Bi2Sr2CuO6 (orthorhombic Bi-2201) by measurement -> unit cell a = 5.36 Å, b = 5.37 Å, c = 24.62 Å